Laboratory data

- InP (F-43m, zincblende, direct gap, up to 10 kbar, 300 K): pressure slope of the gap (measured) 80 meV/GPa